Cu4Al3 is a metallic conductor, and has no gap. SrAl12O19 has a 7.6 eV gap.